What is the band gap of K₃Rb₃Zn₄Sn₃Se₁₃? It is approximately 2.6 eV.

Rb₂CdP₂Se₆ is characterized by a band gap of about 2.58 eV.